Table 8. Band-gap energy of some solids
Material	Eg (eV)
sodium beta-alumina	6.0
Y4S3(Si2O7)	3.6